composition & method & piezoelectric coefficient d31 [pC/N] \\
\hline
LiNbO3 & experiment & -0.9 \\